Measured properties

Task: give the experimental result for Rb4C60 (I4/mmm, body-centered tetragonal).
Answer: unit cell a = 11.96 Å, c = 11.04 Å

Task: give the experimental result for Ba7.698Ga15.637Mg0.026Sn30.639 (I-43m, type-VIII clathrate, 300 K).
Answer: unit cell a = 11.598 Å

Q: What unit cell has been measured for Cs3Cr2Cl9 (hexagonal, K3W2Cl9-related)?
A: a = 7.22 Å, c = 17.93 Å.

Task: give the experimental result for PtGa2 (Fm-3m, fluorite).
Answer: unit cell a = 5.911 Å

Task: give the experimental result for HBO2 (monoclinic β, P21/a setting).
Answer: unit cell c = 6.771 Å

Task: give the experimental result for Li2TiO3.
Answer: unit cell a = 5.069 Å, b = 8.799 Å, c = 9.759 Å

Task: give the experimental result for TlPbAs2SbS6 (jentschite, monoclinic).
Answer: unit cell a = 8.096 Å

Q: What unit cell has been measured for Al66Ti25Cr9 (Pm-3m, polycrystal, L1_2)?
A: a = 3.959 Å.

Task: give the experimental result for BC2N (hexagonal).
Answer: unit cell c = 6.62 Å

Task: give the experimental result for Pu3Tl (Pm-3m, AuCu3 type).
Answer: unit cell a = 4.723 Å

Task: give the experimental result for Sb2Se3 (orthorhombic, along b, 298 K).
Answer: unit cell b = 3.97 Å

Task: give the experimental result for NaUO3 (powder, orthorhombic CaTiO3 type).
Answer: unit cell a = 5.91 Å, b = 8.293 Å, c = 5.776 Å